[lab-measured] Tm: unit cell = a = 3.537 Å, c = 5.562 Å
[lab-measured] Sc(ReO4)3 (triclinic): unit cell = a = 8 Å, b = 7.75 Å, c = 22.5 Å
[lab-measured] KNbO3 (orthorhombic perovskite): unit cell = a = 5.69 Å, b = 3.969 Å, c = 5.726 Å
[lab-measured] CdIn2Te4 (I-4, thiogallate): unit cell = a = 6.205 Å, c = 12.4 Å
[lab-measured] BP (F-43m, zinc blende): unit cell = a = 4.55 Å
[lab-measured] UOs2 (Fd-3m, MgCu2 type): unit cell = a = 7.497 Å
[lab-measured] Co(NH3)5(H2O)I3 (J2_1 or related structure): unit cell = a = 10.82 Å
[lab-measured] Ca9Si6O18H2(OH)8(H2O)6 (jennite, triclinic pseudocell, true b is doubled): unit cell = b = 3.64 Å
[lab-measured] V4O7 (triclinic, A-1 cell, 298 K): unit cell = a = 5.509 Å, b = 7.008 Å, c = 12.256 Å
[lab-measured] HgBa2CuO4 (P4/mmm): unit cell = a = 3.881 Å, c = 9.485 Å
[lab-measured] MgSO4(H2O)7 (epsomite): unit cell = a = 11.846 Å, b = 12.002 Å, c = 6.859 Å
[lab-measured] Ga2S3 (α, B3, form below 550 C): unit cell = a = 5.19 Å
[lab-measured] FeN (Fm-3m, γ‴, rock salt): unit cell = a = 4.57 Å
[lab-measured] Fe5Si3 (η, hP16): unit cell = a = 6.75 Å
[lab-measured] BaWO4 (I41/a, powder, scheelite, 303 K): unit cell = a = 5.614 Å, c = 12.715 Å
[lab-measured] Cr2Ca3(SiO4)3 (Ia-3d, uvarovite): unit cell = a = 11.97 Å
[lab-measured] Au0.125In0.875Li (ordered Zintl phase): unit cell = a = 6.704 Å
[lab-measured] CaGa2S4 (powder, orthorhombic, doped with 6 mol% Eu2+): unit cell = a = 20.122 Å, b = 20.09 Å, c = 12.133 Å
[lab-measured] CdAs2 (I4122, tetragonal, 300 K): unit cell = a = 7.954 Å, c = 4.678 Å
[lab-measured] LiH2PO3: unit cell = a = 5.169 Å, b = 11.024 Å, c = 5.06 Å
[lab-measured] InAs0.2P0.8: unit cell = a = 5.912 Å
[lab-measured] Hg3Se2Br2 (orthorhombic): unit cell = a = 9.45 Å
[lab-measured] ZnO (zincite): unit cell = a = 3.25 Å, c = 5.19 Å
[lab-measured] SiO2 (P3121, quartz): unit cell = a = 4.916 Å, c = 5.405 Å